Measured properties

In the laboratory, Re (273 K) shows a resistivity of 19 μΩ cm.

In the laboratory, Nb3Al (293 K) shows a resistivity of 105 μΩ cm.

According to lab measurements, Cu (near melting temperature, 1350 K) has a resistivity of 10 μΩ cm.

According to lab measurements, Cu (273 K) has a resistivity of 1.6 μΩ cm.

In the laboratory, MnNb3S6 (layered crystal, 298 K) shows a resistivity of 150 μΩ cm.

In the laboratory, Mg (P63/mmc, hcp, 293 K) shows a resistivity of 4.5 μΩ cm.

In the laboratory, Pd (electrical conductivity, 298 K) shows a resistivity of 11 μΩ cm.

According to lab measurements, Sn (293 K) has a resistivity of 11 μΩ cm.

According to lab measurements, Cs (electrical conductivity, 298 K) has a resistivity of 20 μΩ cm.

According to lab measurements, Cr (defect contribution subtracted, 298 K) has a resistivity of 13 μΩ cm.

According to lab measurements, Ag0.972Pt0.028 (polycrystal, annealed) has a resistivity of 3.8 μΩ cm.

According to lab measurements, Cs has a resistivity of 18 μΩ cm.

According to lab measurements, CrB2 (probably sintered sample, 298 K) has a resistivity of 57 μΩ cm.

According to lab measurements, Bi (rhombohedral, 273 K) has a resistivity of 105 μΩ cm.

According to lab measurements, Pt (bulk) has a resistivity of 9.8 μΩ cm.

In the laboratory, Zr (high-purity crystal bar, 293 K) shows a resistivity of 44 μΩ cm.

According to lab measurements, Al (printed as electrical conductivity, 273 K) has a resistivity of 2.5 μΩ cm.

In the laboratory, Fe (303 K) shows a resistivity of 11 μΩ cm.

In the laboratory, Be (polycrystal, 573.2 K) shows a resistivity of 11 μΩ cm.

According to lab measurements, Mg (80 K) has a resistivity of 0.56 μΩ cm.

According to lab measurements, Ni70Fe27B3 (Fm-3m, film, fcc, electroless fine-grained film) has a resistivity of 40 μΩ cm.

According to lab measurements, Cu0.683Ni0.317 (70 wt% Cu, 273 K) has a resistivity of 37 μΩ cm.

According to lab measurements, Cu0.8045Zn0.1955 (273 K) has a resistivity of 5 μΩ cm.

In the laboratory, RbC8 (conductivity, in the basal plane, 298 K) shows a resistivity of 10 μΩ cm.